Laboratory data

| compound | melting point [°C], experimental |
|---|---|
| MoSi2 | 1980 |
| Fe2B (tetragonal) | 1410 |
| NaMnF3 (congruent) | 762 |
| Pb2SiO4 | 750 |